{"formula": "(Al0.5Ga0.5)2O3 (film, ALD Al2O3 on PLD film, type I, with Al2O3, (Al0.5Ga0.5)2O3's edge is higher)", "source": "experimental", "size of the valence band offset [eV]": 0.33}
{"formula": "GaAs (with Ge)", "source": "experimental", "size of the valence band offset [eV]": 0.42}
{"formula": "GaAs (with AlAs, GaAs's edge is higher)", "source": "experimental", "size of the valence band offset [eV]": 0.55}
{"formula": "GaP ((110) face, no intralayer, with Si, Si's edge is higher)", "source": "experimental", "size of the valence band offset [eV]": 1}
{"formula": "Ge (with SrHfO3, Ge's edge is higher)", "source": "experimental", "size of the valence band offset [eV]": 3.27}
{"formula": "HfO2 (film, with Si)", "source": "experimental", "size of the valence band offset [eV]": 3.1}
{"formula": "GaAs ((111) face, As-face (1x1) GaAs substrate, 18 A epitaxial Ge, with Ge)", "source": "experimental", "size of the valence band offset [eV]": 0.67}
{"formula": "InAs (InAs grown on GaAs, with GaAs)", "source": "experimental", "size of the valence band offset [eV]": 0.17}
{"formula": "GaP (no intralayer, with Si, Si's edge is higher)", "source": "experimental", "size of the valence band offset [eV]": 0.8}
{"formula": "InAs ((110) face, amorphous Ge overlayer, with Ge)", "source": "experimental", "size of the valence band offset [eV]": 0.33}
{"formula": "AlAs (with ZnSe, AlAs's edge is higher)", "source": "experimental", "size of the valence band offset [eV]": 0.4}
{"formula": "HfSiO4 (with Ga2O3, Ga2O3's edge is higher)", "source": "experimental", "size of the valence band offset [eV]": 0.02}